Values from experiment

CuCr2O4 (spinel, 4 K) by measurement -> saturation moment per atom 0.103 μB
GdFe3H3.1 (extrapolated to infinite field from 21 kOe) by measurement -> saturation moment per atom 0.196 μB